Values from experiment

composition & method & resistivity [μΩ cm] \\
\hline
Sn (white, tetragonal, 77 K) & experiment & 2.1 \\
Li (393.65 K) & experiment & 13.36 \\
VB2 (P6/mmm, AlB2 type) & experiment & 23 \\
Sb (rhombohedral, in the basal plane, 293 K) & experiment & 42.6 \\